Experimental results

- SmN (Fm-3m, NaCl type): unit cell (experimental) a = 5.046 Å
- ZnMn2O4 (I41/amd, hetaerolite): unit cell (experimental) a = 5.722 Å
- MnS (rock salt): unit cell (experimental) a = 5.223 Å
- ThSiS (powder, tetragonal): unit cell (experimental) a = 3.914 Å, c = 17.06 Å
- ZrO2 (tetragonal, face-centred (fluorite-like) cell, 1425 K): unit cell (experimental) a = 5.152 Å, c = 5.272 Å
- Ba3PuO6 ((pseudo-)cubic, pseudo-cubic cell): unit cell (experimental) a = 8.844 Å
- Li3NiMnCoO6 (film, layered, epitaxial on Al2O3(0001), grown at 600 C, 100 mTorr O2): unit cell (experimental) c = 14.24 Å
- TmBa2Cu3O7 (orthorhombic 123 structure, oxygen content 7-δ): unit cell (experimental) a = 3.829 Å, b = 3.86 Å, c = 11.715 Å
- CuInGeS4 (tetragonal): unit cell (experimental) a = 5.539 Å
- Y0.74B22.25C1.75N (trigonal): unit cell (experimental) a = 5.598 Å, c = 44.823 Å
- EuCl2 (PbCl2 type): unit cell (experimental) a = 8.914 Å, b = 7.499 Å, c = 4.493 Å
- CrSb (P63/mmc, NiAs type): unit cell (experimental) a = 4.14 Å, c = 5.51 Å